Researchers measured PbF2 (at 10600 nm) and found that its refractive index is 1.6.

When SiO2 (amorphous, film, at 550 nm, dip-coated film) is measured, the refractive index is 1.5.

Researchers measured MgF2 (at 1550 nm, along c) and found that its refractive index is 1.4.

When (NH4)2(UO2)(NO3)4(H2O)2 (at 589 nm, monoclinic, least principal value) is measured, the refractive index is 1.5.

Researchers measured Pb2Zn2Fe5(AsO4)5O4 (P-1, at 589 nm, jamesite, least principal value) and found that its refractive index is 2.

Researchers measured Sc2O3 (film, at 550 nm) and found that its refractive index is 1.9.

When NaClO4 (at 589 nm, middle principal value, 298 K) is measured, the refractive index is 1.5.

When Al2SiO4F2 (at 589 nm, topaz, sherry-coloured, Thomas Range, least principal value) is measured, the refractive index is 1.6.